Experimental results

- Pb3MgNb2O9 (at 630 nm, field-induced tetragonal 4mm, r33, linearised, bias above 4 kV/cm along [001], 298 K): Pockels coefficient (experimental) 167 pm/V
- NH4H2PO4 (at 632.8 nm, r41, unclamped, 298 K): Pockels coefficient (experimental) 24.7 pm/V
- KNbO3 (at 633 nm, r51, unclamped): Pockels coefficient (experimental) 105 pm/V
- KH2PO4 (at 550 nm, r63, low frequency): Pockels coefficient (experimental) 10.3 pm/V
- GaAs (at 1300 nm, r41, unclamped): Pockels coefficient (experimental) -1.32 pm/V
- LiNbO3 (at 633 nm, r33, clamped and unclamped equal, absolute value, congruent, undoped): Pockels coefficient (experimental) 29.4 pm/V
- GaAs (component not stated; the one relevant to Pockels cells): Pockels coefficient (experimental) 1.6 pm/V
- LiTaO3 (at 633 nm, trigonal 3m, r22, clamped (high frequency), approximate): Pockels coefficient (experimental) 1 pm/V
- KNbO3 (r42, low frequency): Pockels coefficient (experimental) 380 pm/V
- LiNbO3 (R3c, at 632.8 nm, r13, congruent composition): Pockels coefficient (experimental) 9.6 pm/V
- ZnO (P63mc, at 3390 nm, wurtzite, r33, clamped): Pockels coefficient (experimental) 1.9 pm/V
- LiNbO3 (at 633 nm, r13, used for 4.2 GHz): Pockels coefficient (experimental) 8.6 pm/V
- RbH2AsO4 (tetragonal (-42m), r63): Pockels coefficient (experimental) 13 pm/V
- ZnS (298 K): Pockels coefficient (experimental) 2 pm/V
- LiTaO3 (at 633 nm, r13, clamped (strain-free)): Pockels coefficient (experimental) 7 pm/V
- SiO2 (at 600 nm, quartz, r11 = -r21 = -r62): Pockels coefficient (experimental) -0.47 pm/V
- LiNbO3 (at 633 nm, r22, clamped, at 100 MHz, single domain): Pockels coefficient (experimental) 3.5 pm/V
- ZnTe (F-43m, zinc blende): Pockels coefficient (experimental) 4 pm/V
- InP (F-43m, at 1064 nm, zincblende, r41, clamped (constant strain)): Pockels coefficient (experimental) -1.34 pm/V
- KH2PO4 (at 1000 nm, r41): Pockels coefficient (experimental) 8.6 pm/V
- LiTaO3 (r33, 0.02% Fe-doped): Pockels coefficient (experimental) 33 pm/V
- Ba3(B3O6)2 (β, r11): Pockels coefficient (experimental) 2.7 pm/V
- ZnTe (at 633 nm, r41, clamped): Pockels coefficient (experimental) 4.3 pm/V
- NaNO2 (at 546 nm, r51, unclamped): Pockels coefficient (experimental) -1.9 pm/V
- BaTiO3 (at 632.8 nm, tetragonal, r13, clamped, 298 K): Pockels coefficient (experimental) 8 pm/V
- NH4H2PO4 (at 546 nm, r41, unclamped): Pockels coefficient (experimental) 24.5 pm/V
- KTiOAsO4 (at 632.8 nm, r33, unclamped, low frequency, 298 K): Pockels coefficient (experimental) 37.5 pm/V
- KH2PO4 (at 589 nm, r41, unclamped, 294 K): Pockels coefficient (experimental) -8.28 pm/V
- CuCl (at 633 nm, nantokite, r41): Pockels coefficient (experimental) 3.6 pm/V
- LiNbO3 (at 500 nm, r22 = -r12 = -r61): Pockels coefficient (experimental) 6.6 pm/V
- Sr0.46Ba0.54Nb2O6 (r13, unclamped): Pockels coefficient (experimental) 35 pm/V
- KTiOAsO4 (orthorhombic, r33, unclamped): Pockels coefficient (experimental) 40 pm/V